| formula | Néel temperature [K], experimental |
|---|---|
| Tb4Pr (R-3m, ferromagnetic below 30 K) | 130 |
| PrCo2B2C | 10 |
| ZnFe2O4 (Fd-3m, spinel, bulk, approximate) | 9.5 |
| Cr2O3 (R-3c, α-alumina structure) | 311 |
| YBa2Cu2.86Al0.14O6.25 (plane Cu2 ordering (TN1)) | 410 |
| ZnFeF5(H2O)2 (magnetic ordering temperature, printed as T_N) | 9 |
| FeMn | 510 |
| DyMo6S8 | 0.45 |